| composition | activation energy of diffusion [eV], measured |
|---|---|
| Cd (P63/mmc, hcp, for Cd, along c, 383 to 588 K) | 0.78 |
| GaAs (for Tm, 700 to 1250 K) | 0.999 |
| ZnSe (for Se, 1273 to 1323 K) | 2.7 |
| Si (for Sn, 1373 to 1473 K) | 3.5 |
| Sn (I41/amd, white tin, for Cu, along a) | 0.344 |
| SiO2 (amorphous, molecular diffusion of dissolved oxygen, for O2) | 1.1708 |
| Cu2O (global fit over all oxygen pressures, at constant oxygen pressure, for O) | 1.46 |
| Si (intrinsic diffusion, for As) | 4.2 |
| Al (chemical diffusion from 5.51 at.% Mg alloy, for Mg, 686 to 850 K) | 1.2402 |
| CdTe (condition labelled II, undefined, for Cd, 923 to 1173 K) | 2.44 |
| Fe (Im-3m, ferrite (α), for Si) | 2.5802 |
| Hg0.8Cd0.2Te (fast component, independent of Hg pressure, for Cd, 673 to 763 K) | 1.5 |